Values from experiment

Q: What bond length has been measured for U3Si2 (tetragonal, for U-Si)?
A: 2.92 Å.

Task: give the experimental result for U2N2P (P-3m1, Ce2O2S type, for U-N, 300 K).
Answer: bond length 2.29 Å

Q: What bond length has been measured for In2HgS4 (spinel, for In-S)?
A: 2.58 Å.

Q: What bond length has been measured for Li0.11MgZn1.89 (P63/mmc, 14-layer Laves phase, average, for Mg-Zn)?
A: 3.06 Å.

Q: What bond length has been measured for BaPtLa2O5 (P4/mbm, for Pt-O)?
A: 2 Å.

Task: give the experimental result for Ca(HSO4)2(H2SO4)2 (mean S-OH (protonated O) in H2SO4 groups, for S-O).
Answer: bond length 1.522 Å

Task: give the experimental result for SmP5O14 (P21/c, monoclinic I, mean over coordination polyhedron, for Sm-O).
Answer: bond length 2.431 Å

Q: What bond length has been measured for Pd80Si20 (amorphous, glass, 19.8 at% Si, for Pd-Pd, 298 K)?
A: 2.8 Å.

Task: give the experimental result for La0.8Ca0.2Cr0.78Co0.1Cu0.12O3 (Cr-O2 bond, for Cr-O).
Answer: bond length 1.966 Å

Task: give the experimental result for Cs(XeOF4)3F (Pa-3, for Xe-O).
Answer: bond length 1.7 Å

Q: What bond length has been measured for InVO4 (Cmcm, for In-O)?
A: 2.16 Å.

Q: What bond length has been measured for UAl2Cu (I4/mmm, TiAl3 type, for U-Cu)?
A: 2.727 Å.

Task: give the experimental result for K2IrCl6 (for Ir-Cl).
Answer: bond length 2.326 Å

Q: What bond length has been measured for Fe4Al18Si8O46(OH)2 (C2/m, staurolite, mean of 6 bonds, Al1A site, for Al-O)?
A: 1.911 Å.

Q: What bond length has been measured for ZnSe (cubic, for Zn-Se)?
A: 2.45 Å.

Task: give the experimental result for LaOCl (P4/nmm, PbFCl type, single M-Cl bond, for La-Cl).
Answer: bond length 3.14 Å